{"formula": "Cr23C6 (oxygen-saturated carbide, 298.15 K)", "source": "experimental", "formation enthalpy [kJ/mol]": -341}
{"formula": "KH (298 K)", "source": "experimental", "formation enthalpy [kJ/mol]": -57.72}